Reported measurements

[measured] NiTi (B2 austenite, plateau below 120 nm depth, under oxide surface layer): Young's modulus = 71 GPa
[measured] Fe (polycrystal, soft, 99.8% Fe): Young's modulus = 193 GPa
[measured] Si (derived from measured elastic constants, along [100]): Young's modulus = 130 GPa
[measured] W (same in all directions): Young's modulus = 411 GPa